Measured properties

When PbO (litharge (red)) is measured, the density is 9.3 g/cm³.

When Fe3O4 (magnetite) is measured, the density is 5.1 g/cm³.